composition	unit cell (experimental)
NiO (298 K)	a = 4.177 Å
GeSe (B16)	a = 10.825 Å, b = 3.833 Å, c = 4.388 Å
Co3B (cementite type)	a = 5.225 Å, b = 6.629 Å, c = 4.408 Å
CaMnO3 (orthorhombic perovskite (GdFeO3 type))	a = 5.264 Å, b = 5.279 Å, c = 7.448 Å
Co2Al5 (hexagonal)	a = 7.671 Å, c = 7.62 Å
Ca3Si2O7 (rankinite)	a = 10.61 Å, b = 8.91 Å, c = 7.85 Å
Ca2Fe6Si5BeO20 (høgtuvaite)	a = 10.317 Å, b = 10.724 Å, c = 8.855 Å
Ba (Im-3m, bcc, 298 K)	a = 5.01 Å
CuCo2S4 (Fd-3m, carrollite)	a = 9.472 Å
Ga2Se3 (F-43m, B3)	a = 5.446 Å
Sc0.030U0.970Be13	a = 10.252 Å
Ta2B (I4/mcm, CuAl2 type)	a = 5.785 Å